Laboratory data

compound, source, activation energy of diffusion [eV]
"Si (effective value for enhanced diffusion below 750 C, for O)", measured, 1.55
"Mg1.8Fe0.2SiO4 (olivine, Fe-Mg interdiffusion, at fixed oxygen fugacity, for Fe-Mg, along c)", measured, 2.0832
"Cu (fcc, for Au)", measured, 2.2
"Nb (Im-3m, bcc, dilute limit, above 250 K, for H)", measured, 0.106